Reported measurements

According to lab measurements, Na4P2O7(H2O)10 (298 K) has a formation enthalpy of -6138 kJ/mol.
In the laboratory, B2S3 (amorphous, vitreous, 298 K) shows a formation enthalpy of -240.6 kJ/mol.
In the laboratory, VO2Cl shows a formation enthalpy of -777 kJ/mol.
In the laboratory, AgI (298.15 K) shows a formation enthalpy of -61.68 kJ/mol.